Reported measurements

Researchers measured Na (Im-3m, A2, for Na) and found that its activation energy of diffusion is 44 kJ/mol.
Researchers measured Zr (polycrystal, for Mn, 1173 to 1473 K) and found that its activation energy of diffusion is 140.7 kJ/mol.
Researchers measured Pb0.798Tl0.202 (for Pb, 480 to 596 K) and found that its activation energy of diffusion is 104.9 kJ/mol.
When KCl (for Tl, 500 to 730 K) is measured, the activation energy of diffusion is 23 kJ/mol.